Experimental results

Ti0.959Fe0.041 (powder, β, for Fe, 1173 K) by measurement -> quadrupole splitting 0.28 mm/s
Fe0.921C0.079 (martensite, Fe next-nearest neighbour to octahedral C, for Fe, 77 K) by measurement -> quadrupole splitting 0.12 mm/s
Fe4Bi2O9 (powder, octahedral site, for Fe, 298 K) by measurement -> quadrupole splitting 0.44 mm/s
FeSb2 (for Fe, 300 K) by measurement -> quadrupole splitting 1.28 mm/s
FeSn (for Fe, 295 K) by measurement -> quadrupole splitting 0.56 mm/s
FeTiO3 (powder, ilmenite, natural mineral in ore, for Fe, 298 K) by measurement -> quadrupole splitting 0.72 mm/s
Fe8O8(OH)6SO4 (powder, schwertmannite, maximum probability of both doublet distributions, for Fe, 295 K) by measurement -> quadrupole splitting 0.68 mm/s
FePO4(H2O)2 (phosphosiderite, Fe3+, doublet of 41% area, for Fe) by measurement -> quadrupole splitting 0.47 mm/s
FeS2 (Pa-3, pyrite, natural ore sample, first of two pyrite doublets, for Fe) by measurement -> quadrupole splitting 0.642 mm/s
Fe2F5(H2O)7 (Fe(II) site, Fe(H2O)6, for Fe, 300 K) by measurement -> quadrupole splitting 3.31 mm/s
Ce3Fe25.0Cr4.0 (Fe site group 4 of 5, for Fe, 4.2 K) by measurement -> quadrupole splitting 0.05 mm/s
Gd2Fe14B (4e site, for Fe, 85 K) by measurement -> quadrupole splitting 0.762 mm/s
Na2SnSSe2 (for Sn, 77 K) by measurement -> quadrupole splitting 1.15 mm/s
Dy2Fe23B3 (48e3 site, magnetically split, sample listed as amorphous, for Fe, 298 K) by measurement -> quadrupole splitting 0.064 mm/s
Li1.31FeS2 (iron site 3, 27% intensity, for Fe) by measurement -> quadrupole splitting 0.37 mm/s
BaFe12O19 (five-coordinate Fe site with D3h symmetry, for Fe, 120 K) by measurement -> quadrupole splitting 1.95 mm/s
Mn1.8Fe0.2Sb (from magnetically split spectrum, depends on spin direction, for Fe, 300 K) by measurement -> quadrupole splitting 0.07 mm/s
Li3Fe2(PO4)3 (for Fe, 300 K) by measurement -> quadrupole splitting 0.315 mm/s
LaNiSn (orthorhombic, Sn on the Sn site, for Sn, 298 K) by measurement -> quadrupole splitting 0.43 mm/s
Cu8.9Ag2Fe1.1Sb4S12.8 (tetrahedrite, tetrahedral Fe2+, for Fe, 298 K) by measurement -> quadrupole splitting 2.28 mm/s
Ru(NH3)5(NO)Cl3(H2O) (for Ru, 4.2 K) by measurement -> quadrupole splitting 0.34 mm/s
Na2Fe(CN)5NO(H2O)2 (ground state, for Fe, 77 K) by measurement -> quadrupole splitting 1.72 mm/s
Fe9(PO4)O8 (Fe(4) octahedral Fe(II), second doublet, fit model II, for Fe, 292 K) by measurement -> quadrupole splitting 1.54 mm/s
Ru(NH3)4(SO2)Cl2 (for Ru, 4.2 K) by measurement -> quadrupole splitting 0.56 mm/s